Experimental results

composition	formation enthalpy (measured) [kcal/mol]
BiCl (298 K)	-31.2
CaH2	-46.2
CuO	-37.16
Ni(OH)2 (298 K)	-129.8
FeP2 (298 K)	-42
Hg(CN)2 (298 K)	63
Ce(NO3)3(H2O)3 (298 K)	-516